Reported measurements

- CO2 (solid, 173 K): density (experimental) 1.594 g/cm³